Laboratory data

By experiment, one obtains for RbCl (Fm-3m, at 589 nm, β) a refractive index of 1.5.
Measurements on Ag (film, at 600 nm, thick annealed film) yield a refractive index of 0.06.